{"formula": "SiP2O7 (AIV, mean of six Si-O in SiO6 octahedron, for Si-O)", "source": "experimental", "bond length [Å]": 1.766}
{"formula": "N2O4 (monoclinic, for N-N)", "source": "experimental", "bond length [Å]": 1.75}
{"formula": "YB12 (Fm-3m, UB12 type, between cubooctahedra, for B-B)", "source": "experimental", "bond length [Å]": 1.684}
{"formula": "KIO3 (Pm-3m, perovskite, for K-O)", "source": "experimental", "bond length [Å]": 3.16}
{"formula": "GdCl3(H2O)6 (P2/c, monoclinic, O(1) site, for Gd-O)", "source": "experimental", "bond length [Å]": 2.42}
{"formula": "Mn2P2O7(H2O)2 (mean over all PO4 tetrahedra, for P-O)", "source": "experimental", "bond length [Å]": 1.543}
{"formula": "BaPt(CN)4Br2(H2O)4.5 (P4/mnc, for C-N)", "source": "experimental", "bond length [Å]": 1.149}
{"formula": "Ru (for Ru-Ru)", "source": "experimental", "bond length [Å]": 2.65}